| composition | diffusion prefactor D0 [cm²/s], experimental |
|---|---|
| Mo (polycrystal, for Mo, 2173 to 2353 K) | 0.38 |
| Si (neutral vacancy component, for As) | 0.066 |
| GaAs (neutral-vacancy component, for Be) | 7e-06 |
| Ag0.954Sb0.046 (for Ag) | 0.0074 |
| Th (Im-3m, β (bcc), for C) | 0.022 |
| Fe0.9538Si0.0462 (14C tracer, for C, 773 to 1073 K) | 0.8 |
| Rb (Im-3m, bcc, for Rb) | 0.23 |
| Fe0.92Zn0.08 (interdiffusion, for Zn, 1068 to 1169 K) | 6.2 |
| Fe0.71Ni0.29 (for Fe, 1173 to 1473 K) | 1 |
| Si (for Pt, 1073 to 1273 K) | 150 |
| Si (for O, 973 to 1523 K) | 0.07 |
| Si (for Li, 623 to 1173 K) | 0.0094 |